| composition | formation enthalpy [kJ/mol], experimental |
|---|---|
| V2O3 (298 K) | -1240 |
| HgS (α, red) | -57 |
| Mg4Si6O15(OH)2(H2O)6 (sepiolite, 298.15 K) | -10100 |
| YCl3 (298 K) | -1000 |
| ZrSi2 (298 K) | -159 |
| CaCl2(H2O)6 (P-31m, trigonal, 298 K) | -2610 |
| PuCl3 | -956 |
| Al2SiO5 (Pnma, sillimanite, 298.15 K) | -2590 |